Ca0.9Dy0.1MnO3 (polycrystal, 300 K) by measurement -> thermal conductivity 2.5 W/(m K)
BeO (P63mc, ceramic, wurtzite) by measurement -> thermal conductivity 250 W/(m K)
Cu2SnS3 (stoichiometric sample) by measurement -> thermal conductivity 0.73 W/(m K)
Ge (bulk) by measurement -> thermal conductivity 60 W/(m K)
Bi2S3 (Pnma, polycrystal, total, doped with 0.5 wt% SnI4, 673 K) by measurement -> thermal conductivity 0.57 W/(m K)
Hf (473 K) by measurement -> thermal conductivity 22 W/(m K)
Ag (99.98% pure, 83 K) by measurement -> thermal conductivity 418 W/(m K)
Y3Al5O12 (Ia-3d, garnet, undoped, 300 K) by measurement -> thermal conductivity 13 W/(m K)
Mg (P63/mmc, hcp, 800 K) by measurement -> thermal conductivity 146 W/(m K)
Si (77 K) by measurement -> thermal conductivity 1330 W/(m K)
Al2O3 (ceramic, pore-free) by measurement -> thermal conductivity 29 W/(m K)
Cu (293 to 373 K) by measurement -> thermal conductivity 397 W/(m K)
Nd (polycrystal, 200 K) by measurement -> thermal conductivity 17 W/(m K)
Eu0.2Yb0.2Ca0.6Mg2Bi2 (P-3m1, polycrystal, CaAl2Si2 type, p-type, 200-500 nm grains with nanoprecipitates, 300 K) by measurement -> thermal conductivity 1.5 W/(m K)
NaF (crystal 607167J, 14.5 K) by measurement -> thermal conductivity 11000 W/(m K)
Cd (373 K) by measurement -> thermal conductivity 95 W/(m K)